Laboratory data

CeRh2Si2 (for Ce) | experimental | effective paramagnetic moment 2.9 μB
KMnF3 (cubic perovskite, grown from KCl melt, fit above 100 K, for Mn) | experimental | effective paramagnetic moment 5.9 μB
CsMnBr3 (P63/mmc, CsNiCl3 type, from 195 to 297 K data, for Mn) | experimental | effective paramagnetic moment 6.4 μB
MnF3 (for Mn) | experimental | effective paramagnetic moment 4.9 μB
YBa2Cu2.7Fe0.3O7 (ceramic, per Fe atom, above Tc, oxygen content 7-delta, for Fe) | experimental | effective paramagnetic moment 3.6 μB
ErAl1.9Ni0.1 (for Er) | experimental | effective paramagnetic moment 9.8 μB
Fe0.01Co0.99Sb3 (skutterudite, nominal Fe content, for Fe) | experimental | effective paramagnetic moment 1.2 μB
MnTe (P63/mmc, for Mn) | experimental | effective paramagnetic moment 6 μB
DyBa2Cu3O7 (oxygen content 6+delta, for Dy) | experimental | effective paramagnetic moment 11 μB
CrPCl8 (for Cr, 298 K) | experimental | effective paramagnetic moment 3.6 μB
MnSO4(H2O)4 (for Mn) | experimental | effective paramagnetic moment 5.9 μB
PrRu4P12 (skutterudite, Curie-Weiss fit 150-300 K, for Pr) | experimental | effective paramagnetic moment 3.8 μB